compound & method & diffusion prefactor D0 [cm²/s] \\
\hline
Nd2O3 (self-diffusion, 99.999% pure, for O) & experiment & 0.00013 \\
Au (for Ag) & experiment & 0.072 \\
PbS (Ag-doped, p-type, for Cu, 473 to 773 K) & experiment & 0.005 \\
Cu (for Ru, 1221 to 1335 K) & experiment & 8.5 \\
Ni (for Pu, 1298 to 1398 K) & experiment & 0.17 \\
BeO (polycrystal, for Be, 1823 to 1998 K) & experiment & 1.37 \\
Ti (polycrystal, β, second term (A2) of two-exponential fit, for Fe, 1193 to 1923 K) & experiment & 0.0078 \\
Nb (dilute, for C, 408 to 548 K) & experiment & 0.004 \\
U (α, orthorhombic, for U, 853 to 923 K) & experiment & 0.002 \\
Si (intrinsic, for Si, 1373 to 1685 K) & experiment & 1460 \\
Si (interstitialcy mechanism, for Zn) & experiment & 0.1 \\
LaNi5H6 (β, for H, 280 to 400 K) & experiment & 0.00021 \\
CdSe (condition labelled I, undefined, for Cd, 873 to 1173 K) & experiment & 0.063 \\
Nb (combined data from several sources, for N, 623 to 1873 K) & experiment & 0.063 \\
Fe0.979V0.021 (polycrystal, for Hf, 1273 to 1673 K) & experiment & 1.31 \\
Cd (for Cd, along c) & experiment & 0.05 \\
KAlSi3O8 (C2/m, orthoclase, 40Ar, spherical grain model, natural orthoclase, for Ar, 773 to 1073 K) & experiment & 0.00982 \\
Zr (polycrystal, alpha, for Ta, 973 to 1073 K) & experiment & 100 \\
Zr (Im-3m, β (bcc), high-temperature term of two-exponential fit, for Zr) & experiment & 1.34 \\
BaF2 (Fm-3m, fluorite type, for F, 623 to 1213 K) & experiment & 3.1 \\
W (chemical diffusion, 0-0.13 at% Fe, for Fe, 2200 to 2800 K) & experiment & 11.5 \\
Hf (β (bcc), low-temperature term of two-exponential fit, for Hf) & experiment & 0.0012 \\
Zr (Im-3m, polycrystal, β, for U, 1173 to 1338 K) & experiment & 0.00057 \\
Si (vacuum diffusion, for B, 1373 to 1523 K) & experiment & 5.1 \\